## Si (Fd-3m, powder, nanocrystalline phase in 20 h ball-milled composite)
Measured results
unit cell: a = 5.431 Å

## Mg7Y (β' (orthorhombic), precipitate in Mg alloy matrix)
Measured results
unit cell: a = 6.5 Å, b = 22.7 Å, c = 5.2 Å

## Ga2Th (I41/amd, α-Si2Th type)
Measured results
unit cell: a = 4.247 Å, c = 14.701 Å

## Rh20Si13 (hP33)
Measured results
unit cell: a = 11.851 Å, c = 3.623 Å

## NH4ZnF3 (end member)
Measured results
unit cell: a = 4.12 Å

## KAlSi2O6 (tetragonal)
Measured results
unit cell: a = 13.12 Å, c = 13.79 Å

## Cu2As2O7(H2O)3 (geminite)
Measured results
unit cell: b = 8.11 Å, c = 15.732 Å

## Hg1.49Re0.5Ba4Ca5Cu7O20 (2457)
Measured results
unit cell: c = 34.377 Å

## CoO (Fm-3m, NaCl type, 298 K)
Measured results
unit cell: a = 4.264 Å

## InSe (hexagonal)
Measured results
unit cell: a = 4 Å

## CsZnYbS3 (orthorhombic, 153 K)
Measured results
unit cell: a = 3.954 Å, b = 15.276 Å, c = 10.44 Å

## MnCl2(H2O)4 (α, P21/n setting, 298 K)
Measured results
unit cell: a = 11.186 Å

## Hg2.82AsF6 (I41/amd, 298 K)
Measured results
unit cell: a = 7.538 Å, c = 12.339 Å

## TiSe1.5Te0.5 (P-3m1, CdI2 type)
Measured results
unit cell: a = 3.587 Å, c = 6.159 Å

## FeS (P63/mmc, β, NiAs type, 453 K)
Measured results
unit cell: a = 3.461 Å, c = 5.789 Å

## IrP2 (arsenopyrite, 298 K)
Measured results
unit cell: c = 5.849 Å

## Mn2VAl (Fm-3m, L21, 298 K)
Measured results
unit cell: a = 5.874 Å

## KNO3 (II, 298 K)
Measured results
unit cell: a = 5.412 Å, b = 9.157 Å, c = 6.421 Å

## Yb9.333(SiO4)6O2 (P63/m)
Measured results
unit cell: a = 9.275 Å, c = 6.636 Å

## La (P63/mmc, dhcp, 298 K)
Measured results
unit cell: a = 3.772 Å, c = 12.144 Å

## CaSO4 (P6222, γ (soluble anhydrite), hexagonal, may retain under 0.05 H2O)
Measured results
unit cell: a = 6.97 Å, c = 6.303 Å

## AgI (diamond-like)
Measured results
unit cell: a = 6.47 Å

## Cu2CdSnTe4 (tetragonal)
Measured results
unit cell: a = 6.198 Å, c = 12.256 Å

## MnCoSi (P63/mmc, hexagonal Ni2In type, 1273 K)
Measured results
unit cell: a = 4.03 Å, c = 5.29 Å

## SiO2 (β-quartz)
Measured results
unit cell: a = 4.999 Å, c = 5.459 Å

## Li2Fe0.8Mn0.2SiO4 (orthorhombic Pmn21)
Measured results
unit cell: a = 6.289 Å, b = 5.375 Å, c = 4.966 Å

## ErCl3(H2O)6 (298 K)
Measured results
unit cell: b = 6.447 Å

## Y3Ga5O12 (Ia-3d, garnet)
Measured results
unit cell: a = 12.3 Å

## ZnTe (film, epitaxial film grown in Ar, in-plane and surface-normal equal)
Measured results
unit cell: a = 6.1 Å

## K9In9GeSb22 (triclinic)
Measured results
unit cell: a = 11.62 Å, b = 13.04 Å, c = 11.27 Å

## Li(UO2)(BO3)
Measured results
unit cell: a = 5.767 Å, b = 10.574 Å, c = 6.835 Å

## NiCr2O4 (powder, nichromite, cubic)
Measured results
unit cell: a = 8.319 Å